formula, source, melting point [°C]
"Na2S2O3(H2O)5 (incongruent, melts in its crystal water)", experimental, 48.5
TaN, experimental, 3205
Tl8GeTe5, experimental, 470
"GdVO4 (I41/amd, approximate literature average)", experimental, 1780
KMgF3, experimental, 1070
"Cd3B7O12.65S0.85 (boracite, cubic, incongruent)", experimental, 990
N2O (solid), experimental, -90.9
HgGa2Se4 (incongruent), experimental, 870
Ni(NO3)2(H2O)6, experimental, 53
AgSbTe2, experimental, 576
CeS2, experimental, 1700
"PbO (β, yellow orthorhombic (massicot))", experimental, 886
"NiSb2 (nisbite, incongruent, to breithauptite and melt)", experimental, 621
Ra (cubic), experimental, 696
W0.951Re0.049, experimental, 3350
Mg, experimental, 649
AsF3, experimental, -8.5
Cu2Sn4S9 (incongruent), experimental, 665
Pt0.852Co0.148 (liquidus temperature), experimental, 1765
PSBr3, experimental, 38
In3As2S3Te3 (incongruent), experimental, 425
Nd2O3, experimental, 2315
Ag2S (argentite), experimental, 842
"Ti (β, bcc)", experimental, 1660